Measurements on Zr (P63/mmc, α, hcp (A3), Hf content below 0.01%, 673 K) yield a volume thermal expansion coefficient of 24.72 10⁻⁶/K. Measurements on Mg3Al2Si3O12 (pyrope) yield a volume thermal expansion coefficient of 27 10⁻⁶/K. Measurements on Mg2SiO4 (Pnma, forsterite, from polynomial fit to measured V(T), 600 K) yield a volume thermal expansion coefficient of 33.41 10⁻⁶/K. Measurements on Ir (three times linear coefficient) yield a volume thermal expansion coefficient of 20 10⁻⁶/K.